Experimental results

| formula | grain-boundary energy [J/m²], measured |
|---|---|
| Cu (high-angle boundary, 1303 K) | 0.45 |
| Cu (general grain boundary) | 0.55 |
| Cu (polycrystal, large-angle boundary) | 0.55 |
| Se (polycrystal, excess enthalpy, nanocrystalline, 22.4 nm grains) | 0.32 |
| Sn (high-angle) | 0.164 |
| Co (polycrystal, high-angle, 1728 K) | 1.01 |
| Ni (polycrystal, large-angle boundary, free energy) | 0.69 |
| Ag (fcc, twin boundary) | 0.008 |
| Au | 0.39 |
| Al (fcc, high-angle grain boundary) | 0.324 |
| Ni (general grain boundary, generally at elevated temperature) | 0.866 |
| Ni (typical value, 1333 K) | 0.866 |
| Cu (polycrystal, average high-angle boundary, free energy, 1198 K) | 0.625 |
| Ag (high-angle) | 0.4 |
| Ag (directly observed, 1173 K) | 0.4 |
| Cu (high-angle tilt boundary, 1338 K) | 0.6 |
| Cu (twin boundary) | 0.024 |
| Cu (coherent {111} twin boundary, high purity, in H2, 1273 K) | 0.0122 |
| Ni (polycrystal, nonspecial (random) boundaries) | 0.69 |
| Cu (general grain boundary, not twin) | 0.646 |
| NaCl (high-angle boundary, temperature approximate, 873 K) | 0.266 |
| Fe (low-angle boundary, misorientation 13.4 deg) | 0.973 |
| Sn (disordered grain boundary) | 0.16 |
| Au (grain boundary, generally at elevated temperature) | 0.364 |
| Pt (twin boundary) | 0.195 |
| Cu (high-angle grain boundary) | 0.625 |
| Fe (γ, 1653 K) | 0.77 |
| MgO(Al2O3)1.06 (spinel, average interface enthalpy) | 0.42 |
| W (polycrystal, average of general boundaries, from groove dihedral angles, 1773 K) | 1.24 |
| Co (polycrystal, average high-angle boundary, free energy, 1627 K) | 0.65 |
| Nb (polycrystal, average high-angle boundaries, 2523 K) | 0.756 |
| Se (polycrystal, grain-boundary excess enthalpy, nanocrystalline, 22.4 nm grains, crystallised from amorphous) | 0.32 |